## ThB6 (load 20 g)
Experimental results
microindentation hardness: 1740 kgf/mm²

## KCl0.39Br0.61
Experimental results
microindentation hardness: 23 kgf/mm²